formula & method & thermal conductivity [W/(m K)] \\
\hline
CuBr (298 K) & experiment & 1.1 \\